Reported measurements

[lab-measured] GdAu2: Néel temperature = 48 K